Measured properties

formula	saturation moment per atom (experimental) [μB]
Fe16N2 (I4/mmm, film, α″, polycrystalline film containing the α″ phase)	2.67
CrI3 (P3112)	0.775
CePd2Si (Pnma, Fe3C type)	0.275
Fe (film, 3.4 monolayer film on Cu(100), spin plus orbital moment)	2.98
Gd2Fe14B (tetragonal, 4.2 K)	1.05
Co (P63/mmc, hcp, derived from saturation magnetization and unit-cell volume)	1.71
Fe0.941V0.059 (extrapolated to 0 K)	2.09
GdOs2	2.24
Ni0.9433Si0.0567 (solid solution, from saturation magnetisation at 0 K, 0 K)	0.41
Fe0.98Rh0.02 (α, 4.2 K)	2.25
CrO2 (0 K)	0.667
Ho (ferromagnetic moment near 0 K, along b)	10.34
Ti0.93Co0.07O2 (film, dilute magnetic oxide film, printed per 3d dopant ion)	0.007
Ti8Fe3Ru18B8 (at 5.8 T, 5 K)	0.0235
MnBi (extrapolated to 0 K, 0 K)	1.98
Co2Cr0.6Fe0.4Al (Pm-3m, film, B2, epitaxial (001) on MgO, grown at 800 K)	0.625